{"formula": "Mg(NH4)2(SO4)2(H2O)6 (monoclinic, static (infinite wavelength), along b)", "source": "measured", "static permittivity": 8.54}
{"formula": "Dy2O3 (film, ALD film)", "source": "measured", "static permittivity": 8.4}
{"formula": "CaTi0.34Mg0.22Nb0.44O3 (ceramic, microwave)", "source": "measured", "static permittivity": 48}
{"formula": "ZnGeP2 (I-42d, chalcopyrite)", "source": "measured", "static permittivity": 11.48}
{"formula": "Al2O3 (at 100 MHz)", "source": "measured", "static permittivity": 9.8}
{"formula": "CuO", "source": "measured", "static permittivity": 13}
{"formula": "Ba0.917Ca0.083TiO3 (ceramic, tetragonal perovskite, poled, clamped (constant strain), along poling axis)", "source": "measured", "static permittivity": 910}
{"formula": "ZrO2 (film, CVD film from ZrCl4)", "source": "measured", "static permittivity": 17}
{"formula": "Al2O3 (at 60 Hz, alumina substrate material)", "source": "measured", "static permittivity": 8.5}
{"formula": "KGaGe3O8 (C2/m, ceramic, microwave, at ~13 GHz)", "source": "measured", "static permittivity": 6.2}
{"formula": "KH2AsO4 (along a, 298 K)", "source": "measured", "static permittivity": 60}
{"formula": "Ba2NaNb5O15 (constant stress, along c)", "source": "measured", "static permittivity": 51}
{"formula": "InP (clamped)", "source": "measured", "static permittivity": 12.6}
{"formula": "Sm(Nb0.25Ta0.75)TiO6 (ceramic, microwave frequency)", "source": "measured", "static permittivity": 38.5}
{"formula": "BaTiO3 (tetragonal, clamped (constant strain), single-domain, along a, 298 K)", "source": "measured", "static permittivity": 1970}
{"formula": "Al2O3 (ceramic, at 1 MHz, approximate, substrate ceramic, 293 K)", "source": "measured", "static permittivity": 9}